Laboratory data

- InPrS3 (Pbam, orthorhombic): density (experimental) 4.91 g/cm³
- Cu2O (Pn-3m, cuprite, specific gravity of mineral): density (experimental) 6 g/cm³
- SiO2 (β-quartz, 853 K): density (experimental) 2.533 g/cm³
- Fe2PO5 (Pnma): density (experimental) 4.18 g/cm³
- SiO2 (amorphous, fused quartz sheet): density (experimental) 2.2 g/cm³
- Al2Th3 (P4/mbm, powder, tetragonal, experimental density): density (experimental) 8.98 g/cm³
- CuFeS2 (I-42d, chalcopyrite, approximate specific gravity of mineral): density (experimental) 4.2 g/cm³
- Sb: density (experimental) 6.63 g/cm³
- SiO2 (silicalite-1, microporous framework): density (experimental) 1.805 g/cm³
- Fe0.2Ni0.8 (fcc, 80% Ni, 298 K): density (experimental) 8.65 g/cm³
- Mn7SbAsO12 (Imma, manganostibite, calculated from X-ray cell): density (experimental) 5 g/cm³
- Ni (fc cubic, 293 K): density (experimental) 8.91 g/cm³
- Na0.7K0.3Cl (X-ray density from lattice constant): density (experimental) 2.0922 g/cm³
- Nb2O5 (hexagonal): density (experimental) 4.95 g/cm³
- Sr(Fe0.5Sb0.5)O3 (perovskite-type): density (experimental) 6.008 g/cm³
- KNiGa2(PO4)3(H2O)2 (monoclinic, calculated from X-ray cell, 150 K): density (experimental) 3.286 g/cm³
- Al2O3 (polycrystal, commercial Nextel 610 fibre): density (experimental) 3.9 g/cm³
- CaSi2 (hexagonal, 298 K): density (experimental) 2.5 g/cm³
- Th2N2S (P-3m1, Ce2O2S type, X-ray density): density (experimental) 9.04 g/cm³
- Ti2S3 (hexagonal, theoretical density): density (experimental) 3.71 g/cm³
- CaTiSiO5 (P21/c, titanite, from X-ray cell): density (experimental) 3.517 g/cm³
- Sn (from specific gravity): density (experimental) 7.29 g/cm³
- Mg5(CO3)4(OH)2(H2O)4 (hydromagnesite): density (experimental) 2.25 g/cm³
- CoSeO4(H2O)5 (triclinic): density (experimental) 2.512 g/cm³
- P4S3 (Pnma, X-ray density from measured cell): density (experimental) 2.06 g/cm³
- Mg2.3Si1.25H2.4O6 (phase E): density (experimental) 2.88 g/cm³
- Cs2LiYBr6 (Ce-doped scintillator, 6Li-enriched): density (experimental) 4.1 g/cm³
- CuInSe2 (film): density (experimental) 5.8 g/cm³
- CdS (point group 6mm): density (experimental) 4.82 g/cm³
- Na1.84Ca0.20Fe1Mg2.38Al1.66Ti0.06Si7.92O22(OH)2 (C2/m, glaucophane): density (experimental) 3.135 g/cm³
- NaFe3Al6B3Si6O27(OH)4 (R3m, schorl (tourmaline), 298 K): density (experimental) 3.297 g/cm³
- SiO2 (α-quartz, X-ray density from cell): density (experimental) 2.647 g/cm³